As measured, RbAl(SO4)2(H2O)12 (Pa-3, alum) is found to have a unit cell of a = 12.243 Å.
As measured, GaAsO4 (tetragonal, high-pressure form, synthesised at 9 GPa and about 900 C) is found to have a unit cell of a = 4.367 Å, c = 5.64 Å.